Experimental results

[experimental] Te (at 10000 nm, in the basal plane, 298 K): refractive index = 4.8
[experimental] (NH4)2SO4 (visible light, dry salt): refractive index = 1.5